compound, source, Seebeck coefficient [μV/K]
K (273 K), measured, -13
CoSi2, measured, -8
Cr23C6, measured, 2.8
V (473 K), measured, 0.9
"Sc (polycrystal, 1550 K)", measured, 10
"Mn (older Pb reference scale, 273 K)", measured, -10
Pb (100 K), measured, -0.58
"Ni (older Pb reference scale, 300 K)", measured, -20
In (100 K), measured, 0.56
"GeTe (polycrystal, 7.8e+20 carriers per cm³, rhombohedral, p-type, 298 K)", measured, 34
"Fe (polycrystal, bcc, approximate minimum, 800 K)", measured, -5
W (80 K), measured, -3.7
Pd (200 K), measured, -4.8